Experimental results

K (Im-3m, bcc) | lab-measured | Young's modulus 3.53 GPa